Values from experiment

- GaAs0.55Sb0.45 (film, 77 K): zone-centre TO phonon (measured) 32 meV